Experimental results

formula, source, unit cell
La6FeGe2S14 (hexagonal), experimental, c = 5.813 Å
"Ni2Al3 (P-3m1, D5_13)", experimental, "a = 4.036 Å, c = 4.897 Å"
Nb2Al (tetragonal), experimental, a = 9.943 Å
"YbBa2Cu3O7 (ceramic, layered perovskite)", experimental, "a = 3.887 Å, b = 3.813 Å"